- Mn3ZnN (Pm-3m, cubic, Mn I site, for Mn, 140 to 183 K): ordered moment (experimental) 1.21 μB
- RuSr2GdCu2O8 (P4/mmm, for Gd, along c): ordered moment (experimental) 7 μB
- NpCo2 (polycrystal, Laves phase, field-induced ferromagnetic state above 25 kOe, for Np, 5 K): ordered moment (experimental) 0.5 μB
- HoP (NaCl type, low temperature, for Ho): ordered moment (experimental) 8.8 μB
- HoRu2Ge2 (for Ho): ordered moment (experimental) 6.6 μB
- Fe (Fm-3m, γ (fcc), approximate, metastable γ-Fe at low temperature, for Fe): ordered moment (experimental) 0.7 μB
- NpN (for Np): ordered moment (experimental) 1.4 μB
- DyCo2Ge2 (for Dy): ordered moment (experimental) 9.5 μB